Reported measurements

- N2 (solid, 30 K): density (measured) 1016 kg/m³
- Ti (average engineering value): density (measured) 4520 kg/m³
- BaTiO3: density (measured) 6012 kg/m³
- C (Fd-3m, film, diamond, nanocrystalline CVD diamond): density (measured) 3500 kg/m³
- Co (fcc, solid at the melting point): density (measured) 8180 kg/m³
- Eu (polycrystal, 600 K): density (measured) 5127 kg/m³
- Si3N4 (P31c, α): density (measured) 3184 kg/m³
- MnO2 (P42/mnm, pyrolusite, β): density (measured) 5120 kg/m³
- CO2 (solid, solid at equilibrium with its vapour, 173.15 K): density (measured) 1595.2 kg/m³
- PbTi3O7 (monoclinic): density (measured) 5790 kg/m³
- SiO2 (amorphous, continuous fibre): density (measured) 2187 kg/m³
- Si: density (measured) 2332 kg/m³
- ZnCO3 (trigonal): density (measured) 4398 kg/m³
- RuO4 (294 K): density (measured) 3290 kg/m³
- LaCl3 (298 K): density (measured) 3842 kg/m³
- AgI (hexagonal, 293 K): density (measured) 5683 kg/m³
- Ba(OH)2(H2O)8 (297 K): density (measured) 2070 kg/m³
- Nd (hcp): density (measured) 6960 kg/m³
- Fe2O3 (trigonal, 293 K): density (measured) 5240 kg/m³
- Ar (solid, solid just below freezing point): density (measured) 1656 kg/m³
- Mg(OH)2 (P-3m1, brucite, 288 K): density (measured) 2360 kg/m³
- ThSiO4 (I41/amd, thorite): density (measured) 6630 kg/m³
- Au (approximate, 293 K): density (measured) 19300 kg/m³
- SiO2 (amorphous, silica fibre, >99.5% SiO2): density (measured) 2200 kg/m³